Researchers measured VC and found that its microindentation hardness is 28.42 GPa.
Researchers measured WC ((0001) face, δ-WC, hexagonal, basal plane, approximate maximum) and found that its microindentation hardness is 22 GPa.
When BN (cubic) is measured, the microindentation hardness is 60 GPa.
When Ta2O5 (load 0.98 N) is measured, the microindentation hardness is 10.4 GPa.
When Fe (technical purity, 298 K) is measured, the microindentation hardness is 1.1 GPa.
Researchers measured ZnSnP2 (chalcopyrite) and found that its microindentation hardness is 6.5 GPa.
Researchers measured VC and found that its microindentation hardness is 29 GPa.
Researchers measured ZrC0.97 and found that its microindentation hardness is 26 GPa.
When Ti2Rh is measured, the microindentation hardness is 9 GPa.
Researchers measured Si (uncoated optical substrate) and found that its microindentation hardness is 11.1 GPa.
Researchers measured AgInTe2 and found that its microindentation hardness is 1.864 GPa.
Researchers measured HgTe (F-43m, sphalerite) and found that its microindentation hardness is 0.3 GPa.